Values from experiment

Task: give the experimental result for Ba2BiSbO6 (ordered perovskite, for Sb-O).
Answer: bond length 2 Å

Q: What bond length has been measured for Zr(SO4)2(H2O)4 (average over the 8-fold coordination, for Zr-O)?
A: 2.18 Å.

Task: give the experimental result for (NH4)2Re2Cl8(H2O)2 (for Re-Re).
Answer: bond length 2.234 Å

Task: give the experimental result for LaC2 (I4/mmm, tetragonal, for C-C).
Answer: bond length 1.28 Å

Q: What bond length has been measured for FeB (orthorhombic, for Fe-B)?
A: 2.15 Å.

Task: give the experimental result for BaTi0.94Zr0.06O3 (for Ba-O).
Answer: bond length 2.843 Å

Task: give the experimental result for Am2Zr2O7 (Fm-3m, defect fluorite, disordered by self-irradiation, for Am-O).
Answer: bond length 2.36 Å

Task: give the experimental result for CeP (Fm-3m, NaCl type (B1), for Ce-P).
Answer: bond length 2.95 Å

Task: give the experimental result for Ag (in-plane lattice spacing of (111) surface, for Ag-Ag).
Answer: bond length 2.88 Å

Q: What bond length has been measured for As(CN)3 (for As-C)?
A: 1.97 Å.

Q: What bond length has been measured for Li3Bi (Fm-3m, DO3, for Li-Bi)?
A: 2.91 Å.

Task: give the experimental result for WSCl4 (P-1, for W-S).
Answer: bond length 2.1 Å

Task: give the experimental result for TiO2 (Pbca, brookite, Ti-O(Ib) bond, shortest, for Ti-O, 698 K).
Answer: bond length 1.877 Å

Q: What bond length has been measured for CrK(SO4)2(H2O)12 (water 1, H2, for O-H)?
A: 1.03 Å.

Q: What bond length has been measured for NaPN2 (I-42d, chalcopyrite, for P-N)?
A: 1.64 Å.

Q: What bond length has been measured for ThC (Fm-3m, NaCl type (B1), for Th-C)?
A: 2.66 Å.

Task: give the experimental result for BaY2F8 (C2/m, shortest of four distinct distances, for Y-F).
Answer: bond length 2.239 Å

Task: give the experimental result for Nd0.5Ca0.5MnO3 (charge-ordered, long bond in ab plane, for Mn-O, along [110], 10 K).
Answer: bond length 2.021 Å

Q: What bond length has been measured for Ca3Al2Si3O12 (Ia-3d, garnet, mean over the polyhedron, for Si-O)?
A: 1.64 Å.

Q: What bond length has been measured for K2NaCrF6 (for Cr-F)?
A: 1.9 Å.

Task: give the experimental result for NdSr2Mn2O7 (polycrystal, apical Mn-O(1), shared between layers, for Mn-O, 298 K).
Answer: bond length 1.927 Å

Task: give the experimental result for Cu (for Cu-Cu).
Answer: bond length 2.6 Å

Task: give the experimental result for MgF2 (for Mg-F).
Answer: bond length 1.992 Å

Q: What bond length has been measured for Hg2(NO2)2 (P21/c, for Hg-Hg)?
A: 2.52 Å.